When Li3MnNiCoO6 is measured, the density is 4.7 g/cm³. When Cr (specific gravity relative to water) is measured, the density is 7.1 g/cm³. Researchers measured EuCl3(H2O)6 and found that its density is 2.4 g/cm³. When ZrCl4 (monoclinic, 298 K) is measured, the density is 2.8 g/cm³. When BeMg3Al8O16 (taaffeite) is measured, the density is 3.6 g/cm³. Researchers measured Cr2(SO4)3 (powder) and found that its density is 3 g/cm³. Researchers measured NaAlSi2O6 (jadeite) and found that its density is 3.2 g/cm³. When Ce7Ni2Si5 (Pnma) is measured, the density is 6 g/cm³. Researchers measured Se (α, monoclinic (A22)) and found that its density is 4.5 g/cm³. Researchers measured Sn2P2S6 (monoclinic, first modification) and found that its density is 3.5 g/cm³. When Be (wire, given as specific gravity) is measured, the density is 1.9 g/cm³. When ZrSi (X-ray density) is measured, the density is 5.7 g/cm³.